Laboratory data

Measurements on SnCl2 (shortest bond; chain bonds are longer, for Sn-Cl) yield a bond length of 2.67 Å.

By experiment, one obtains for Ni (P63/mmc, α, hcp, for Ni-Ni, 298 K) a bond length of 2.495 Å.

By experiment, one obtains for KH3(SeO3)2 (Pbcn, longest of three Se-O bonds, for Se-O) a bond length of 1.73 Å.

By experiment, one obtains for UB2 (P6/mmm, AlB2 type, for B-B) a bond length of 1.81 Å.

Measurements on Mg2Ga (P-62c, for Mg-Ga) yield a bond length of 2.8 Å.

By experiment, one obtains for K2Mo8O16 (Mo(2)-Mo(2'), regular clusters, for Mo-Mo) a bond length of 2.551 Å.

By experiment, one obtains for Ho2O3 (Mn2O3 type, mean M-O distance, six-coordinate metal, for Ho-O) a bond length of 2.26 Å.

Measurements on NbN (ε, for Nb-N) yield a bond length of 2.209 Å.

By experiment, one obtains for Hg2F2 (for Hg-F) a bond length of 2.133 Å.

Measurements on CsCuCl3 (high-temperature, distorted CsNiCl3 type, 3 short bonds of 3+3 coordination, for Cu-Cl) yield a bond length of 2.39 Å.

By experiment, one obtains for LiZn2Mo3O8 (metal-metal distance within Mo3 cluster, for Mo-Mo) a bond length of 2.578 Å.

Measurements on Mg2SiO4 (Pnma, forsterite, Mg(2)-O(2) bond, for Mg-O, 803 K) yield a bond length of 2.055 Å.

Measurements on Cu10Sb3 (δ′ (hP26), shortest Cu-Sb distance, for Cu-Sb) yield a bond length of 2.65 Å.

By experiment, one obtains for TaS2 (CdX2 type (layered), for Ta-S) a bond length of 2.468 Å.

By experiment, one obtains for Zn(NO3)2(H2O)4 (P21/c, N(2)-O(5) in nitrate group, for N-O) a bond length of 1.23 Å.

Measurements on RbNiF3 (hexagonal BaTiO3 type, Rb(II) site, mean of 12 neighbours, for Rb-F) yield a bond length of 2.9 Å.

By experiment, one obtains for Cu(NH3)4SeO4 (second of four Se-O bonds, for Se-O) a bond length of 1.629 Å.

By experiment, one obtains for Sc2S3 (mean of 6, for Sc-S) a bond length of 2.587 Å.

By experiment, one obtains for CoCl2(H2O)2 (C2/m, Cl(2) site, longer bond, for Co-Cl, 298 K) a bond length of 2.487 Å.

By experiment, one obtains for InF3 (for In-F) a bond length of 2.053 Å.

Measurements on (NbSe4)3I (P4/mnc, (NbSe4)3I type, tetragonal, shortest Nb II-Se distance, for Nb-Se) yield a bond length of 2.576 Å.

By experiment, one obtains for U2Al3Os (P63/mmc, MgZn2 type (C14), for U-U) a bond length of 3.28 Å.

By experiment, one obtains for AuXe2(Sb2F11)2 (cis isomer, F-bridged to Sb, for Au-F) a bond length of 2.24 Å.

Measurements on MnTe2 (Pa-3, pyrite, for Mn-Te) yield a bond length of 2.89 Å.